{"formula": "Mo (Im-3m, bcc, 273 K)", "source": "experimental", "Seebeck coefficient [μV/K]": 4.9}
{"formula": "CeSi2", "source": "experimental", "Seebeck coefficient [μV/K]": -2.4}
{"formula": "Cr (older Pb reference scale, 200 K)", "source": "experimental", "Seebeck coefficient [μV/K]": 11.8}
{"formula": "Bi2Se1.5Te1.5 (polycrystal, 2.1e+19 carriers per cm³, n-type, carrier density at 300 K, 473 K)", "source": "experimental", "Seebeck coefficient [μV/K]": -180}
{"formula": "Gd (300 K)", "source": "experimental", "Seebeck coefficient [μV/K]": -1.6}
{"formula": "Fe (1273 K)", "source": "experimental", "Seebeck coefficient [μV/K]": -7}
{"formula": "Bi (along c, 298 K)", "source": "experimental", "Seebeck coefficient [μV/K]": -100}
{"formula": "Be (500 K)", "source": "experimental", "Seebeck coefficient [μV/K]": 2.7}